formula & method & unit cell \\
\hline
Gd2O3 (monoclinic) & experiment & a = 14.061 Å, b = 3.566 Å, c = 8.76 Å \\
(NH4)2PdCl6 (Fm-3m, K2PtCl6 type) & experiment & a = 9.81 Å \\
NiFe1.25Cr0.75O4 (Fd-3m, powder, spinel) & experiment & a = 8.324 Å \\
Sm2CoGe2 (Sc2CoSi2 type, monoclinic, gamma = 118.53 deg) & experiment & a = 10.818 Å, b = 10.343 Å, c = 4.254 Å \\